Reported measurements

## Zn0.98Al2.01S4 (Fd-3m, α, cubic spinel, approximate composition, 298 K)
Lab-measured results
unit cell: a = 10.007 Å

## Cd(CN)2 (P-43m)
Lab-measured results
unit cell: a = 6.301 Å

## Hg3S2Cl2 (γ (kenhsuite), orthorhombic, metastable phase)
Lab-measured results
unit cell: a = 9.332 Å

## Ti3Al (P63/mmc, α2, D0_19)
Lab-measured results
unit cell: a = 5.782 Å, c = 4.629 Å

## Na2KSb (film, cubic)
Lab-measured results
unit cell: a = 7.727 Å

## YBa2Cu3O7 (oxygen-deficient, O7-delta)
Lab-measured results
unit cell: c = 11.68 Å

## Zn0.94Fe0.06O (P63mc, powder, wurtzite)
Lab-measured results
unit cell: c = 5.221 Å

## (NH4)7Co4(H2O)(B2P4O15(OH)2)2(H2PO4)(HPO4) (orthorhombic)
Lab-measured results
unit cell: a = 16.921 Å, b = 10.559 Å, c = 22 Å

## AgBr (fcc)
Lab-measured results
unit cell: a = 5.774 Å

## CaFe2(PO4)2(OH) (melonjosephite)
Lab-measured results
unit cell: a = 9.548 Å, b = 10.85 Å, c = 6.38 Å

## SiPt3 (low-temperature, mC16, F2/m setting)
Lab-measured results
unit cell: a = 7.702 Å, b = 7.765 Å, c = 7.765 Å

## CaAl2Si2O8(H2O)4 (gismondine)
Lab-measured results
unit cell: a = 10.02 Å, b = 10.63 Å, c = 9.83 Å

## BiO(OH)0.5Cl0.5 (P4/nmm, daubréeite, natural, OH:Cl approximately 1:1)
Lab-measured results
unit cell: a = 3.86 Å, c = 7.41 Å

## PdS2 (orthorhombic PdS2 type)
Lab-measured results
unit cell: a = 5.457 Å, b = 5.542 Å, c = 7.534 Å

## Eu2TeO6 (A-type RE2TeO6, orthorhombic)
Lab-measured results
unit cell: a = 5.343 Å, b = 9.189 Å, c = 10.084 Å

## LiAlSi4O10 (petalite, 298 K)
Lab-measured results
unit cell: a = 11.32 Å, b = 5.14 Å, c = 7.62 Å